Values from experiment

Ho5Co6Sn18 (I41/acd, polycrystal, Tb5Rh6Sn18 type, along c, 295 to 583 K) was studied experimentally, and its linear thermal expansion coefficient equals 13.7 10⁻⁶/K.

Zn (hcp, in the basal plane, 273 to 373 K) was studied experimentally, and its linear thermal expansion coefficient equals 14 10⁻⁶/K.

Be (mean over range, 298 to 873 K) was studied experimentally, and its linear thermal expansion coefficient equals 16.5 10⁻⁶/K.

KAlSi3O8 (orthoclase, along b, 298 K) was studied experimentally, and its linear thermal expansion coefficient equals -2.3 10⁻⁶/K.

As measured, LaF3 is found to have a linear thermal expansion coefficient of 14.17 10⁻⁶/K.

KBr (cubic) was studied experimentally, and its linear thermal expansion coefficient equals 41 10⁻⁶/K.

As measured, Zr (Hf content below 0.01%, in the basal plane, 293 K) is found to have a linear thermal expansion coefficient of 5.644 10⁻⁶/K.

As measured, CaFeSi2O6 (hedenbergite, along b, 297 to 1273 K) is found to have a linear thermal expansion coefficient of 17.6 10⁻⁶/K.

C (Fd-3m, diamond, 500 K) was studied experimentally, and its linear thermal expansion coefficient equals 2.7 10⁻⁶/K.

As measured, Ti3GeC2 (along a) is found to have a linear thermal expansion coefficient of 8.1 10⁻⁶/K.

MnAl2O4 (spinel) was studied experimentally, and its linear thermal expansion coefficient equals 7.18 10⁻⁶/K.

SiC (ceramic, β, sintered, General Electric, 773 K) was studied experimentally, and its linear thermal expansion coefficient equals 3.78 10⁻⁶/K.

ZnS (polycrystal, hot-pressed) was studied experimentally, and its linear thermal expansion coefficient equals 6.6 10⁻⁶/K.

Se (γ, 293 K) was studied experimentally, and its linear thermal expansion coefficient equals 49 10⁻⁶/K.

As measured, Si3N4 (ceramic, sintered body) is found to have a linear thermal expansion coefficient of 3.2 10⁻⁶/K.

La2NiO4 (ceramic, apparent average in air, oxygen-nonstoichiometric, 548 to 1173 K) was studied experimentally, and its linear thermal expansion coefficient equals 13.8 10⁻⁶/K.

As measured, LiI (Fm-3m, rocksalt) is found to have a linear thermal expansion coefficient of 56 10⁻⁶/K.

As measured, Be (P63/mmc, α, hcp, in the basal plane, 293 K) is found to have a linear thermal expansion coefficient of 12 10⁻⁶/K.

B4C (mean coefficient) was studied experimentally, and its linear thermal expansion coefficient equals 4.5 10⁻⁶/K.

As measured, Si (Fd-3m, diamond, approximate) is found to have a linear thermal expansion coefficient of 2.5 10⁻⁶/K.

As measured, HgTe (F-43m, zincblende, 300 K) is found to have a linear thermal expansion coefficient of 5.2 10⁻⁶/K.

SiC (ceramic, Be impurity, 293 to 673 K) was studied experimentally, and its linear thermal expansion coefficient equals 3.7 10⁻⁶/K.

Sr0.5Ti2(PO4)3 (powder, NZP type, along c, 298 to 1273 K) was studied experimentally, and its linear thermal expansion coefficient equals -0.14 10⁻⁶/K.

As measured, NaI (4 K) is found to have a linear thermal expansion coefficient of 0.032 10⁻⁶/K.

Nb (Im-3m, bcc, 273 to 1273 K) was studied experimentally, and its linear thermal expansion coefficient equals 7.78 10⁻⁶/K.

As measured, Ca2SiO4 (β, mean) is found to have a linear thermal expansion coefficient of 14.4 10⁻⁶/K.

As measured, Pu (α-Pu, 273 to 373 K) is found to have a linear thermal expansion coefficient of 55 10⁻⁶/K.

Pd (Fm-3m, fcc, 293 to 373 K) was studied experimentally, and its linear thermal expansion coefficient equals 11.6 10⁻⁶/K.

As measured, W (500 K) is found to have a linear thermal expansion coefficient of 4.6 10⁻⁶/K.

Al6Si2O13 was studied experimentally, and its linear thermal expansion coefficient equals 4.2 10⁻⁶/K.

As measured, Cr2O3 (473 K) is found to have a linear thermal expansion coefficient of 6.83 10⁻⁶/K.

Si3N4 (mean over range, 273 to 1273 K) was studied experimentally, and its linear thermal expansion coefficient equals 2.7 10⁻⁶/K.